Measured properties

[measured] Mg2Al4Si5O18 (ceramic, cordierite, synthesised from chlorite and kaolin at 1320 C, 295 to 1073 K): linear thermal expansion coefficient = 1.8 10⁻⁶/K
[measured] SiO2 (cristobalite, 1273 to 1573 K): linear thermal expansion coefficient = -1.7 10⁻⁶/K